Laboratory data

- LiGaO2 (orthorhombic): piezoelectric coefficient d24 (experimental) -6 pC/N
- BaMgF4: piezoelectric coefficient d24 (experimental) -1.2 pC/N